Measured properties

By experiment, one obtains for K3Cu3FeO2(SO4)4 (at 589 nm, least principal value) a refractive index of 1.549.
Measurements on ZnSe (at 5000 nm) yield a refractive index of 2.45.
Measurements on (NH4)2MnF5 (at 656 nm, middle principal value) yield a refractive index of 1.461.
By experiment, one obtains for C (Fd-3m, at 226 nm, diamond, near band-gap wavelength) a refractive index of 2.74.
Measurements on NaSbO3 (R-3, at 589 nm, brizziite, along c) yield a refractive index of 1.631.
Measurements on Pu(NO3)4(H2O)5 (at 589 nm, least principal value) yield a refractive index of 1.554.
By experiment, one obtains for CdSe (film, at 2000 nm) a refractive index of 2.45.
Measurements on CaTiSiO5 (at 589 nm, titanite, natural gem, Sri Lanka, least principal value) yield a refractive index of 1.909.